formula, source, Néel temperature [K]
YBa2Cu3O6, measured, 400
Sr2MnWO6, measured, 13